Values from experiment

- Ag3SbS3 (pyrargyrite, natural mineral, mean, parallel to cleavage): Vickers hardness (experimental) 106 kgf/mm²
- Al2O3 (ceramic, 0.5 kg load, 298 K): Vickers hardness (experimental) 1600 kgf/mm²
- TiC (fcc, 50 g load): Vickers hardness (experimental) 3000 kgf/mm²
- SiO2 (amorphous, fused silica): Vickers hardness (experimental) 635 kgf/mm²
- Al2O3 (ceramic, bulk density 3.8 g/cm3): Vickers hardness (experimental) 1170 kgf/mm²
- SiC (ceramic, 2 kgf load, sintered with B/C aid, density 3.14 g/cm3): Vickers hardness (experimental) 2644 kgf/mm²
- TiSi2 (orthorhombic, HV 1): Vickers hardness (experimental) 870 kgf/mm²
- Ge ((111) face, 200 g load, 298 K): Vickers hardness (experimental) 1020 kgf/mm²
- Fe (Im-3m, film, bcc, electrodeposited, chloride bath 95 C, 2.5 A/dm2, as-deposited): Vickers hardness (experimental) 120 kgf/mm²
- LiTaO3: Vickers hardness (experimental) 766 kgf/mm²
- Cu5FeS4 (bornite): Vickers hardness (experimental) 100 kgf/mm²
- Ni0.775W0.225 (amorphous, film, as electrodeposited, 298 K): Vickers hardness (experimental) 685 kgf/mm²